In the laboratory, Ba (heat of atomization at 300 K, 300 K) shows a cohesive energy of 43 kcal/mol.